[experimental] Cr2Ge2Te6 (bulk, approximate): Curie temperature = 68 K